Reported measurements

## HfRh3 (Pm-3m, Cu3Au type)
Lab-measured results
unit cell: a = 3.911 Å

## Mg5Si8O20(OH)2(H2O)8 (palygorskite)
Lab-measured results
unit cell: a = 5.2 Å, b = 18 Å, c = 13.4 Å

## BeK4P2 (R-3m)
Lab-measured results
unit cell: a = 5.588 Å, c = 25.132 Å

## HoCr3S6 (orthorhombic)
Lab-measured results
unit cell: b = 10.94 Å

## KP15 (triclinic)
Lab-measured results
unit cell: a = 22.74 Å, b = 9.69 Å, c = 7.21 Å

## Cu14Al5Mn
Lab-measured results
unit cell: a = 11.19 Å, c = 6.37 Å

## Sr(Na0.25Ta0.75)O3 (perovskite)
Lab-measured results
unit cell: a = 4.055 Å

## GeS2 (orthorhombic)
Lab-measured results
unit cell: a = 11.683 Å, b = 22.385 Å, c = 6.783 Å

## Cs4Re6S13.5 (P21/n setting)
Lab-measured results
unit cell: a = 10.132 Å, b = 17.639 Å, c = 13.715 Å

## Pb2MnTeO6 (cubic)
Lab-measured results
unit cell: a = 8.105 Å

## ErCr3S6 (orthorhombic)
Lab-measured results
unit cell: c = 10.46 Å

## AlSb (298 K)
Lab-measured results
unit cell: a = 6.1 Å

## LiClO4(H2O)3 (hexagonal)
Lab-measured results
unit cell: c = 5.43 Å

## Ni3W3C (Fd-3m, E9_3)
Lab-measured results
unit cell: a = 11.15 Å

## PaI5 (orthorhombic)
Lab-measured results
unit cell: a = 6.98 Å, c = 21.3 Å

## LiK2P3O9(H2O)
Lab-measured results
unit cell: a = 8.669 Å, b = 14.497 Å, c = 7.634 Å